Laboratory data

Measurements on Ga yield a density of 5.918 g/cm³.
By experiment, one obtains for Hg3S2Cl2 (I213, corderoite, calculated from X-ray cell) a density of 6.845 g/cm³.
By experiment, one obtains for Co2SiO4 (Pnma) a density of 4.63 g/cm³.
By experiment, one obtains for Co78P22 (amorphous) a density of 7.89 g/cm³.
Measurements on Xe (solid, solid at melting point, 161.4 K) yield a density of 3.399 g/cm³.
By experiment, one obtains for CsZnDySe3 (orthorhombic, X-ray density, 153 K) a density of 5.59 g/cm³.
By experiment, one obtains for PbBiO2Cl (perite) a density of 8.16 g/cm³.
Measurements on Mg (nominal density) yield a density of 1.74 g/cm³.
Measurements on Sn (white, 288 to 298 K) yield a density of 7.31 g/cm³.
By experiment, one obtains for Ca19Al(Al10Mg2)Si18O69(OH)9 (P4/n, alumovesuvianite) a density of 3.36 g/cm³.
Measurements on SiO2 (α-quartz) yield a density of 2.62 g/cm³.
By experiment, one obtains for InSb (377 K) a density of 5.803 g/cm³.
Measurements on Yb2(SO4)3(H2O)8 (specific gravity) yield a density of 3.286 g/cm³.
Measurements on Ag (Fm-3m, fcc, 0 K) yield a density of 10.63 g/cm³.
Measurements on Fe3Al2(SiO4)3 (Ia-3d, garnet (almadite), natural mineral, specific gravity) yield a density of 4.25 g/cm³.
Measurements on Ca3Si2O7 (kilchoanite, specific gravity) yield a density of 2.99 g/cm³.
Measurements on Mg2Sn yield a density of 3.591 g/cm³.
Measurements on TbRh1.1Sn3.6 (phase III, face-centred cubic, 298 K) yield a density of 8.7 g/cm³.
By experiment, one obtains for RhSb2 (X-ray density) a density of 8.89 g/cm³.
Measurements on Pb2Cu5(UO2)2(SeO3)6(OH)6(H2O)2 (demesmaekerite, calculated from X-ray cell) yield a density of 5.45 g/cm³.
By experiment, one obtains for TlBr0.6I0.4 (298 K) a density of 7.438 g/cm³.
By experiment, one obtains for CeO2 (298 K) a density of 7.13 g/cm³.
Measurements on (NH4)2Ni(SO4)2(H2O)6 (P21/c, monoclinic, H4_4) yield a density of 1.923 g/cm³.
Measurements on Ni (technically pure) yield a density of 8.8 g/cm³.